Measured properties

By experiment, one obtains for HfO2 a Knoop hardness of 780 kgf/mm².
By experiment, one obtains for Al2O3 (corundum) a Knoop hardness of 2020 kgf/mm².
Measurements on ZnS (polycrystal, 50 g load) yield a Knoop hardness of 250 kgf/mm².
Measurements on BN (wurtzite) yield a Knoop hardness of 3400 kgf/mm².
Measurements on BeO yield a Knoop hardness of 1250 kgf/mm².
By experiment, one obtains for CaF2 (500 g load, along [110]) a Knoop hardness of 158.3 kgf/mm².
By experiment, one obtains for HfC (approximate) a Knoop hardness of 2800 kgf/mm².
Measurements on ZrB2 (P6/mmm, ceramic, HK0.1, >95% dense, 298 K) yield a Knoop hardness of 2100 kgf/mm².